Measured properties

Ti (α, for O, 1205 to 1415 K) | experimental | activation energy of diffusion 2.1 eV
CdS (for Cu) | experimental | activation energy of diffusion 0.8 eV
Pb (for Ag) | experimental | activation energy of diffusion 0.63 eV
CoSi2 (film, volume diffusion, for Ge, 873 to 1073 K) | experimental | activation energy of diffusion 3.1 eV
Au (Fm-3m, fcc, for Au) | experimental | activation energy of diffusion 1.8 eV
Si (intrinsic Si, neutral-vacancy component, for B) | experimental | activation energy of diffusion 3.5 eV
Ge (for Ge, 1039 to 1201 K) | experimental | activation energy of diffusion 3 eV
Bi2O3 (powder, pressed powder, in air, for Bi, 993 to 1053 K) | experimental | activation energy of diffusion 2 eV
Al (fcc, dilute limit, for H) | experimental | activation energy of diffusion 0.39 eV
Si (interstitial B migration, heavily boron-doped, not equilibrium dopant diffusion, for B) | experimental | activation energy of diffusion 0.6 eV
Pt (Fm-3m, fcc, for Pt) | experimental | activation energy of diffusion 2.9 eV
GaAs (self-diffusion, intrinsic, for Ga) | experimental | activation energy of diffusion 3.7 eV